{"formula": "WO3 (film, CVD film annealed at 500 C, crystallized, porous, spectroscopic ellipsometry)", "source": "experimental", "optical gap [eV]": 3.04}
{"formula": "Fe18Ti22O71", "source": "experimental", "optical gap [eV]": 2.6}
{"formula": "Ba2Si5N8 (reflection spectrum)", "source": "experimental", "optical gap [eV]": 4.0}
{"formula": "Ag3SI (α, quenched, photoacoustic spectroscopy, 298 K)", "source": "experimental", "optical gap [eV]": 1.47}
{"formula": "AlN (film, approximate, c-axis oriented film transferred onto quartz, optical transmittance, 298 K)", "source": "experimental", "optical gap [eV]": 6.0}
{"formula": "Sb2Te3 (optical data)", "source": "experimental", "optical gap [eV]": 0.23}
{"formula": "CdS (from knee of photoacoustic spectrum, transducer photoacoustic spectroscopy)", "source": "experimental", "optical gap [eV]": 2.4}
{"formula": "C (amorphous, film, ta-C, tetrahedral amorphous carbon, 80-88% sp3, hydrogen-free)", "source": "experimental", "optical gap [eV]": 2.5}
{"formula": "Cu2ZnSnSe4 (diffuse reflectance and transmittance)", "source": "experimental", "optical gap [eV]": 1.05}
{"formula": "C (amorphous, film, diamond-like carbon, pulsed laser deposited, ArF excimer laser)", "source": "experimental", "optical gap [eV]": 2.6}
{"formula": "AlN (film, direct-gap analysis, film containing 2-8% oxygen, VUV absorption edge)", "source": "experimental", "optical gap [eV]": 5.8}
{"formula": "MgBi2O6 (P42/mnm, trirutile, diffuse reflectance)", "source": "experimental", "optical gap [eV]": 1.8}
{"formula": "Cu3AsS4 (Pmn21, enargite, absorption, 300 K)", "source": "experimental", "optical gap [eV]": 1.24}
{"formula": "Pb2FeNbO6 (powder, cubic, diffuse reflectance)", "source": "experimental", "optical gap [eV]": 1.92}
{"formula": "V2O5 (direct forbidden transition fit, E parallel to c, polarized optical absorption, along c)", "source": "experimental", "optical gap [eV]": 2.34}
{"formula": "Ga2O3 (film, pulsed laser deposited)", "source": "experimental", "optical gap [eV]": 4.9}
{"formula": "NiO (energy at half the first gap-excitation maximum, optical absorption from reflectivity)", "source": "experimental", "optical gap [eV]": 3.75}
{"formula": "Al0.25Ga0.75N (amorphous, film, from transmission cutoff near 300 nm, UV-visible transmission)", "source": "experimental", "optical gap [eV]": 4.1}
{"formula": "SbSI (bulk, light polarized along [001], along c, 301 K)", "source": "experimental", "optical gap [eV]": 1.82}
{"formula": "Fe2O3 (R-3c, α, onset of high optical absorption)", "source": "experimental", "optical gap [eV]": 2.1}
{"formula": "CdTe (F-43m, film, zincblende, deposited from CdTe compound on glass, slightly Te-rich, optical absorption)", "source": "experimental", "optical gap [eV]": 1.46}
{"formula": "C0.88H0.12 (amorphous, film, a-C:H, r.f. plasma from benzene, 300 V bias, sp3/sp2 0.4)", "source": "experimental", "optical gap [eV]": 1.52}
{"formula": "Cu2FeSnS4 (film, direct, Tauc plot)", "source": "experimental", "optical gap [eV]": 1.5}
{"formula": "ZnS (P63mc, wurtzite, A exciton peak energy, not corrected for exciton binding, wavelength-modulated reflectance, 297 K)", "source": "experimental", "optical gap [eV]": 3.77}
{"formula": "ZnO (P63mc, film, wurtzite, direct; flame CVD film deposited at 200-300 °C, optical transmission)", "source": "experimental", "optical gap [eV]": 3.2}
{"formula": "MoTe2 (indirect, bulk)", "source": "experimental", "optical gap [eV]": 1.0}
{"formula": "Si (amorphous, film, optical, 300 K)", "source": "experimental", "optical gap [eV]": 1.26}
{"formula": "ZnO (Tauc plot)", "source": "experimental", "optical gap [eV]": 3.15}
{"formula": "Si (amorphous, film, hydrogenated a-Si:H, plasma-deposited at 250 C, Tauc plot, 298 K)", "source": "experimental", "optical gap [eV]": 1.69}
{"formula": "HfO2 (film, anodic passive oxide layer)", "source": "experimental", "optical gap [eV]": 5.1}
{"formula": "Gd1.8Lu1.2Al5O12 (Ia-3d, garnet, UV/vis absorption)", "source": "experimental", "optical gap [eV]": 6.27}
{"formula": "CuInS2 (film, cubic, UV-vis diffuse reflectance)", "source": "experimental", "optical gap [eV]": 1.48}